composition & method & bond length [Å] \\
\hline
In2Se3 (α, hexagonal layer structure, tetrahedral In, for In-Se) & experiment & 2.51 \\
MoBr3 (for Mo-Br) & experiment & 2.555 \\
Mg2SiO4 (Pnma, forsterite, Mg(2)-O(1) bond, for Mg-O, 1873 K) & experiment & 2.283 \\
LiYbF4 (I41/a, scheelite, for Yb-F) & experiment & 2.217 \\
KI (for K-I, 298 K) & experiment & 3.526 \\
Cu(NaSO4)2(H2O)2 (short equatorial bonds of elongated CuO6 octahedron, for Cu-O) & experiment & 1.97 \\
BaIrO3 (C2/m, 5H, mean over Ir1 octahedron, for Ir-O, 298 K) & experiment & 1.985 \\
Co3(PO4)2(H2O)1 (mean over PO4 tetrahedra, for P-O) & experiment & 1.532 \\
Co3O4 (Fd-3m, spinel, octahedral Co3+ site, for Co-O) & experiment & 1.92 \\
SnBr2 (shortest of several unequal bonds, for Sn-Br) & experiment & 2.81 \\
Al2SiO4F1.8(OH)0.2 (triclinic topaz, mean of second of four non-equivalent SiO4 tetrahedra, for Si-O) & experiment & 1.631 \\
Sr (Fm-3m, A1 (cubic closest-packed), for Sr-Sr) & experiment & 4.296 \\
S (Fddd, α, orthorhombic, A16, mean value, for S-S) & experiment & 2.041 \\
Y3Al5O12 (Ia-3d, garnet, shorter of the two dodecahedral-site bond lengths, for Y-O) & experiment & 2.306 \\
Dy2(SO4)3(H2O)8 (to O(8), one of eight Dy-O, for Dy-O) & experiment & 2.411 \\
CoPS3 (one of three inequivalent bond pairs in MS6 octahedron, for Co-S) & experiment & 2.491 \\
Cs2Ti3Nb12Cl27O8 (mean, inner Cl ligand, for Nb-Cl) & experiment & 2.464 \\
Tc (for Tc-Tc, 298 K) & experiment & 2.703 \\
Fe (for coordination number 8, for Fe-Fe) & experiment & 2.48 \\
SiO2 (P3121, powder, α-quartz, shorter of two Si-O distances, for Si-O, 296 K) & experiment & 1.609 \\
Fe2SiO4 (Pnma, olivine, mean, octahedral site A(2); natural crystal, about 10% Mg, for Fe-O) & experiment & 2.18 \\
CuCl2 (equatorial, for Cu-Cl) & experiment & 2.3 \\
Cr(NH3)6CuBr5 (mean metal-ammonia distance, for Cr-N) & experiment & 2.059 \\
Cu(NH3)2Br2 (α, for Cu-Br) & experiment & 2.54 \\
HoB12 (Fm-3m, powder, UB12 type, for B-B) & experiment & 1.766 \\
CsF (Fm-3m, NaCl type, 6-coordinated Cs, for Cs-F) & experiment & 3 \\
Li15Si4 (I-43d, for Li-Li) & experiment & 2.706 \\
Se (alpha-Se type, for Se-Se) & experiment & 2.37 \\
Cd0.74Zn1.76Fe(P2O7)2 (C2221, mean of five, mixed Cd2/Zn2 site, for Cd/Zn-O) & experiment & 2.1552 \\
CdS (F-43m, zinc blende, for Cd-S) & experiment & 2.52 \\
VCrO4 (Cmcm, shorter of two distances, for V-O) & experiment & 1.72 \\
Mn2O3 (Ia-3, Tl2O3 type, for Mn-O) & experiment & 2.01 \\